Values from experiment

[lab-measured] CdI2: cohesive energy = 1.8 eV per atom
[lab-measured] Ta (heat of sublimation at 298 K, 298 K): cohesive energy = 8.1 eV per atom